Measured properties

According to lab measurements, Mn4N (face-centre site, for Mn) has an ordered moment of 0.9 μB.
In the laboratory, NdRh2Zn20 (Fd-3m, powder, for Nd) shows an ordered moment of 1.39 μB.
According to lab measurements, U3As4 (I-43d, Th3P4 type, net moment along [111], for U) has an ordered moment of 1.82 μB.
According to lab measurements, Mn0.32Pd0.68 (I4/mmm, powder, MnPd3-type long-period superlattice, for Mn) has an ordered moment of 4.1 μB.
According to lab measurements, HoBa2Cu3O6.77 (powder, for Ho) has an ordered moment of 1.7 μB.
In the laboratory, FeAs (Pnma, MnP type, double-helix order, for Fe) shows an ordered moment of 0.51 μB.
In the laboratory, LaMnO3 (orthorhombic perovskite, for Mn) shows an ordered moment of 3.9 μB.
According to lab measurements, Mn3Ge (P63/mmc, D0_19, composition Mn3.4Ge, for Mn, 77 K) has an ordered moment of 2.4 μB.